Measured properties

- TlLuTe2 (R-3m, α-NaFeO2 type): density (measured) 7.73 g/cm³
- Mg2SiO4 (forsterite): density (measured) 3.223 g/cm³
- K3Fe(CN)6 (85 K): density (measured) 1.8944 g/cm³
- Cu2GeS3 (tetragonal ZnS-type): density (measured) 4.43 g/cm³